[measured] Pd (polycrystal, at 10000 nm, fcc, polished, approximate, read from a curve): reflectance = 96 %
[measured] Ag (at 250 nm, polished, near-normal incidence): reflectance = 25 %
[measured] PbTe3Cl2 (at 580 nm, radhakrishnaite, R1, lower of the two polarised values): reflectance = 32 %
[measured] CoSi (film, at 644 nm, 298 K): reflectance = 47 %